Reported measurements

formula	Néel temperature (measured) [K]
LaMnO3	139.5
GdBa2Cu3O7 (Gd sublattice)	2.22